Laboratory data

CsCl (isothermal) | experimental | bulk modulus 18 GPa
LiNbO3 (R3c) | experimental | bulk modulus 112 GPa
Ti3AlCN | experimental | bulk modulus 219 GPa
Xe (solid, temperature above 0 K) | experimental | bulk modulus 3.6 GPa
TiO2 (adiabatic, with K' = 4.9) | experimental | bulk modulus 203 GPa
NaCl (from experimental elastic constants) | experimental | bulk modulus 25.13 GPa
Fe0.60Ni0.40 (paramagnetic-state modulus) | experimental | bulk modulus 129 GPa
Si (Fd-3m, diamond, isothermal) | experimental | bulk modulus 97.9 GPa
C (diamond) | experimental | bulk modulus 420 GPa
CeBe13 (Fm-3c, NaZn13 type) | experimental | bulk modulus 88.5 GPa
XeF2 (solid, 298 K) | experimental | bulk modulus 9.8 GPa
Li (Im-3m, bcc, 298 K) | experimental | bulk modulus 12 GPa
RbCl (adiabatic, 298 K) | experimental | bulk modulus 16.2 GPa
Ag (polycrystal, 293 K) | experimental | bulk modulus 103 GPa
W | experimental | bulk modulus 320 GPa
K (298 K) | experimental | bulk modulus 3.6 GPa
K (Im-3m, bcc) | experimental | bulk modulus 3.3 GPa
Nb2AsC (MAX 211) | experimental | bulk modulus 224 GPa
MnF2 (P42/mnm, rutile, isothermal, Hill average of single-crystal constants, 293 K) | experimental | bulk modulus 89.1 GPa
CeB6 | experimental | bulk modulus 168 GPa
NaAl11O17 (β-Al2O3) | experimental | bulk modulus 150 GPa
CuInS2 (I-42d, chalcopyrite) | experimental | bulk modulus 71.1 GPa
SrO (from single-crystal elastic constants, 240 K) | experimental | bulk modulus 84.4 GPa
TaC0.99 (polycrystal, 298 K) | experimental | bulk modulus 329 GPa
ZnS (polycrystal, cubic, isotropic average from single-crystal data, 293 K) | experimental | bulk modulus 78 GPa
V | experimental | bulk modulus 155.86 GPa
NaI | experimental | bulk modulus 14.9 GPa
Mg (hexagonal, derived from measured stiffnesses, Voigt and Reuss averages equal, 300 K) | experimental | bulk modulus 35.3 GPa
Gd | experimental | bulk modulus 39 GPa
NaCl (polycrystal, compacted fine pure powder, 298 K) | experimental | bulk modulus 25.23 GPa
V (cubic, 298 K) | experimental | bulk modulus 155.57 GPa
Pt (isothermal, Vinet equation-of-state fit to shock and static data, 300 K) | experimental | bulk modulus 273 GPa